Reported measurements

## Si (4e+15 carriers per cm³, p-type, B-doped, 194 K)
Lab-measured results
thermal conductivity: 270 W/(m K)

## Bi0.200Sb0.800 (273 K)
Lab-measured results
thermal conductivity: 9.653 W/(m K)